Measured properties

compound & method & unit cell \\
\hline
Zn4Be3Si3O12S (genthelvite, approximate, natural mineral) & experiment & a = 8.12 Å \\
Bi2CaSr2Cu2O8 & experiment & a = 5.405 Å, b = 5.402 Å, c = 30.715 Å \\